[lab-measured] TiB2 (hot hardness, 1173 K): not stated hardness = 7 GPa